composition, source, activation energy of diffusion [kJ/mol]
"Al0.371Zn0.629 (for Zn, 633 to 678 K)", experimental, 84
"Ti (β, high-temperature term of two-exponential fit, for P, 1220 to 1900 K)", experimental, 237
"TmPO4 (I41/amd, zircon structure, 3He, synthetic, preferentially parallel to c, for He, along c)", experimental, 127
"Au (for Au, 700 to 1050 K)", experimental, 175
"Co0.49Ni0.51 (polycrystal, ferromagnetic region, for Ni, 974 to 1072 K)", experimental, 266
"Ce (γ, for Ce, 801 to 965 K)", experimental, 153
"Fe (Fm-3m, γ, approximate value, for Ni)", experimental, 283
"AgI (α, for Ag)", experimental, 9
"La0.58Sr0.4Co0.2Fe0.8O3 (chemical diffusion coefficient, pO2 0.21 atm, oxygen-deficient, for O)", experimental, 115
"Fe (bcc, for C)", experimental, 84
"Ni (chemical diffusion, 0-4 at% Mn, for Mn, 1373 to 1573 K)", experimental, 281
"Fe0.507V0.493 (polycrystal, 47 wt% V, for V, 1503 to 1593 K)", experimental, 293
"Ag0.9344Cu0.0656 (polycrystal, for Ag, 973 to 1163 K)", experimental, 182
"Ti (β, for V)", experimental, 135
W (for W), experimental, 590
"Fe (Im-3m, α (bcc), for C)", experimental, 80
"Fe (Im-3m, bcc, fully ordered ferromagnetic state, for W)", experimental, 312
"MoF6 (bcc, molecular self-diffusion, for MoF6)", experimental, 52
"Fe (γ, for Mo)", experimental, 247
"Ag (polycrystal, fine-grained, for Ag, 873 to 1223 K)", experimental, 187
"Ag (for Al, 873 to 1223 K)", experimental, 160
"Fe (Fm-3m, γ (fcc), for O)", experimental, 169
"Ni0.494Co0.506 (60Co tracer, for Co, 853 to 1253 K)", experimental, 252
"Ag (for Ni, 1022 to 1223 K)", experimental, 229